formula & method & thermal conductivity [W/(m K)] \\
\hline
B4.3C (873 K) & experiment & 19 \\
Al (fcc, 99.996% purity, 100 K) & experiment & 301 \\
Fe2O3 (polycrystal, haematite (α), 298 K) & experiment & 11 \\
Bi (along c, 400 K) & experiment & 4.7 \\
Al2O3 (sapphire, 300 K) & experiment & 46 \\
NaCo2O4 (polycrystal, lattice part, approximate, different sample, 298 K) & experiment & 4 \\
Si (p-type, 313 K) & experiment & 129 \\
Ag (873 K) & experiment & 384 \\
Cu (cast pure copper, 293 K) & experiment & 390 \\
Cu (1173 K) & experiment & 320 \\
BaTiO3 (316 K) & experiment & 3.3 \\
C (graphite, in the basal plane) & experiment & 1500 \\
Al2O3 (crystalline, 373 K) & experiment & 29 \\
SrF2 & experiment & 8.5 \\
Mg2Al4Si5O18 (ceramic, cordierite, high-density grade, zero open porosity) & experiment & 4.2 \\
Nd3S4 (approximate, 100 K) & experiment & 1.3 \\
Cu (Fm-3m, fcc, commercial purity (Cu-ETP, -FRHC, -OF), 298 K) & experiment & 394 \\
Pr & experiment & 12 \\
Zr5Si3 (293 K) & experiment & 12 \\
Mg (83 K) & experiment & 188 \\
Ni0.76Al0.24 (Pm-3m, L1_2, smoothed values, 300 K) & experiment & 21 \\
Al (77 K) & experiment & 410 \\
H2O (ice Ih, 273.15 K) & experiment & 2.2 \\
Al6Si2O13 (ceramic, mullite, 11.4% porosity, 1700 K) & experiment & 3.4 \\